Measured properties

Q: What shear modulus has been measured for Sm0.20Y0.80S (Fm-3m, NaCl type, along [111])?
A: 56 GPa.

Task: give the experimental result for Be3Al2Si6O18 (P6/mcc, beryl, 298 K).
Answer: shear modulus 79 GPa

Q: What shear modulus has been measured for SiO2 (amorphous, 1369 K)?
A: 34 GPa.

Q: What shear modulus has been measured for W (bcc)?
A: 163 GPa.

Task: give the experimental result for RbI.
Answer: shear modulus 5 GPa

Q: What shear modulus has been measured for SiO2 (amorphous, vitreous silica, less than 100 ppm water, 120 K)?
A: 30 GPa.

Q: What shear modulus has been measured for Y2O3 (ceramic)?
A: 66 GPa.

Task: give the experimental result for Al.
Answer: shear modulus 25 GPa